As measured, K2S3 (orthorhombic) is found to have a formation enthalpy of -474 kJ/mol.
ZrCl2 (298.15 K) was studied experimentally, and its formation enthalpy equals -502 kJ/mol.
Hg2(NO3)2(H2O)2 (P21/c, 298.15 K) was studied experimentally, and its formation enthalpy equals -866 kJ/mol.
VO2 (298 K) was studied experimentally, and its formation enthalpy equals -716 kJ/mol.
Ag2S (α, orthorhombic, 298 K) was studied experimentally, and its formation enthalpy equals -33 kJ/mol.
As measured, AgBr (298 K) is found to have a formation enthalpy of -101 kJ/mol.
YCl3 (monoclinic) was studied experimentally, and its formation enthalpy equals -1020 kJ/mol.
YF3 was studied experimentally, and its formation enthalpy equals -1720 kJ/mol.